{"formula": "EuS0.988Cl0.012 (Fm-3m, rock-salt)", "source": "measured", "Curie temperature [K]": 54}
{"formula": "YCo5 (hexagonal)", "source": "measured", "Curie temperature [K]": 980}
{"formula": "La2SrFe2CoO9 (Pnma, ceramic, orthorhombic perovskite)", "source": "measured", "Curie temperature [K]": 280}
{"formula": "Th2Co17 (R-3m, Th2Zn17 type)", "source": "measured", "Curie temperature [K]": 1053}
{"formula": "Mn3GaC0.95", "source": "measured", "Curie temperature [K]": 265}
{"formula": "Ho (hexagonal)", "source": "measured", "Curie temperature [K]": 20}
{"formula": "MnFeP0.5As0.5 (P-62m, Fe2P type, first-order transition)", "source": "measured", "Curie temperature [K]": 275}
{"formula": "GdFe2 (Fd-3m, MgCu2 type)", "source": "measured", "Curie temperature [K]": 782}